Researchers measured Rh (film, electrodeposited) and found that its linear thermal expansion coefficient is 8.3 10⁻⁶/K.

When K (Im-3m, bcc, 293.15 K) is measured, the linear thermal expansion coefficient is 83 10⁻⁶/K.

When BaBi10B6O25 (polycrystal, crystallised glass, 590 C 24 h, 293 to 573 K) is measured, the linear thermal expansion coefficient is 9.7 10⁻⁶/K.

Researchers measured Eu and found that its linear thermal expansion coefficient is 32 10⁻⁶/K.

Researchers measured Ni (electrodeposited, 298 K) and found that its linear thermal expansion coefficient is 13.6 10⁻⁶/K.

When BN (ceramic, hexagonal, 273 to 1273 K) is measured, the linear thermal expansion coefficient is 3.3 10⁻⁶/K.

When CaF2 (approximate value, 298 K) is measured, the linear thermal expansion coefficient is 17 10⁻⁶/K.

When Al2O3 (ceramic, translucent, 0.1% MgO, under 0.5% porosity, 298 K) is measured, the linear thermal expansion coefficient is 5.6 10⁻⁶/K.

When La0.9Sr0.1Ga0.8Ni0.2O3 (perovskite, 573 to 973 K) is measured, the linear thermal expansion coefficient is 12.6 10⁻⁶/K.

When KH2PO4 (in the basal plane, 223 to 323 K) is measured, the linear thermal expansion coefficient is 24.9 10⁻⁶/K.

Researchers measured KI (73 K) and found that its linear thermal expansion coefficient is 27.7 10⁻⁶/K.

Researchers measured KH2PO4 (in the basal plane, 300 K) and found that its linear thermal expansion coefficient is 27 10⁻⁶/K.

Researchers measured Cr2(MoO4)3 (powder, intrinsic, from cell volume, 298 to 1073 K) and found that its linear thermal expansion coefficient is 1.612 10⁻⁶/K.

When Si3N4 (ceramic, purity above 97%, typical catalogue value, 273 to 1273 K) is measured, the linear thermal expansion coefficient is 3.3 10⁻⁶/K.

When YbF3 is measured, the linear thermal expansion coefficient is 16.3 10⁻⁶/K.

When Be3Al2Si6O18 (beryl, along a, 298 to 873 K) is measured, the linear thermal expansion coefficient is 2.8 10⁻⁶/K.

When W (2050 K) is measured, the linear thermal expansion coefficient is 6.53 10⁻⁶/K.

Researchers measured HfScMo2VO12 (Pbcn, orthorhombic, intrinsic, 140 to 1469 K) and found that its linear thermal expansion coefficient is -1.27 10⁻⁶/K.

When LaNbO4 (298 to 777 K) is measured, the linear thermal expansion coefficient is 14 10⁻⁶/K.

When La (673 K) is measured, the linear thermal expansion coefficient is 7.9 10⁻⁶/K.

Researchers measured Al2O3 (ceramic, 99% alumina) and found that its linear thermal expansion coefficient is 5.9 10⁻⁶/K.

When Cu (298 K) is measured, the linear thermal expansion coefficient is 17.6 10⁻⁶/K.

Researchers measured Ti (hcp, 293 to 313 K) and found that its linear thermal expansion coefficient is 8.9 10⁻⁶/K.

Researchers measured Fe (bcc, 400 K) and found that its linear thermal expansion coefficient is 13.2 10⁻⁶/K.

Researchers measured Sr and found that its linear thermal expansion coefficient is 22 10⁻⁶/K.

Researchers measured Nb5Si3 and found that its linear thermal expansion coefficient is 7.3 10⁻⁶/K.

When C (Fd-3m, diamond, 1200 K) is measured, the linear thermal expansion coefficient is 4.83 10⁻⁶/K.

When WC (hexagonal, along c, 295 to 673 K) is measured, the linear thermal expansion coefficient is 3.9 10⁻⁶/K.

When KI (Fm-3m, rocksalt, 293 K) is measured, the linear thermal expansion coefficient is 40.5 10⁻⁶/K.

When Mg2Al4Si5O18 (ceramic, cordierite, high-density grade, zero open porosity) is measured, the linear thermal expansion coefficient is 2 10⁻⁶/K.

When SiO2 (α-cristobalite, mean over range including the alpha-beta transition, 293 to 573 K) is measured, the linear thermal expansion coefficient is 50 10⁻⁶/K.

Researchers measured Ti (100 K) and found that its linear thermal expansion coefficient is 4 10⁻⁶/K.